| compound | effective paramagnetic moment [μB], experimental |
|---|---|
| CrSb2 (for Cr, 300 to 800 K) | 3.1 |
| Na3RuCl6(H2O)12 (for Ru, 300 K) | 2.24 |